Experimental results

formula & method & unit cell \\
\hline
Cu2ZnSnS4 (powder, stoichiometric, cooled at 1 K/h) & experiment & a = 5.419 Å, c = 10.854 Å \\